## CaO (ceramic, rough value, 373 K)
Measured results
thermal conductivity: 16 W/(m K)

## Pb (273 K)
Measured results
thermal conductivity: 36.1 W/(m K)

## Mg2SiO4 (ceramic, forsterite, corrected to zero porosity, 1273 K)
Measured results
thermal conductivity: 2.44 W/(m K)

## Sc2O3 (ceramic, 88 K)
Measured results
thermal conductivity: 19.8 W/(m K)

## Zr (highest-purity specimen, 300 K)
Measured results
thermal conductivity: 23 W/(m K)

## SiO2 (quartz, in the basal plane, 500 K)
Measured results
thermal conductivity: 3.88 W/(m K)

## Cu3Sn (ε, 298 K)
Measured results
thermal conductivity: 70.4 W/(m K)

## Cu0.71Zn0.29 (373 K)
Measured results
thermal conductivity: 104 W/(m K)

## C (monolayer, graphene, single layer supported on SiO2, approximate, in the basal plane, 298 K)
Measured results
thermal conductivity: 600 W/(m K)

## Zr0.972Nb0.028B2 (ceramic, hot-pressed, fully dense, 0.5 wt% C sintering aid, 473 K)
Measured results
thermal conductivity: 76 W/(m K)

## MgO (1000 K)
Measured results
thermal conductivity: 9.2 W/(m K)

## C (amorphous, 1000 K)
Measured results
thermal conductivity: 2.53 W/(m K)

## Mg2Al4Si5O18 (ceramic, cordierite, sample density 2.3 g/cm3, 293 K)
Measured results
thermal conductivity: 3.22 W/(m K)

## Si3N4 (ceramic, β, 3.5 wt% Y2O3 sintering aid, hot pressed then HIPed, perpendicular to hot-pressing axis, 298 K)
Measured results
thermal conductivity: 102 W/(m K)

## YbB6 (cubic)
Measured results
thermal conductivity: 25.1 W/(m K)

## Cu (polycrystal, cast commercial copper, 99.95% min Cu+Ag, 293 K)
Measured results
thermal conductivity: 391 W/(m K)